Values from experiment

formula, source, cohesive energy [kJ/mol]
"Sb (rhombohedral, atomisation enthalpy at 298 K, 298 K)", lab-measured, 262.3
Ge (heat of atomization), lab-measured, 377